Experimental results

In the laboratory, Tl2Ba2Ca2Cu3O10 (Tl-2223, magnetic onset in 2.5 mT) shows a superconducting temperature of 114 K.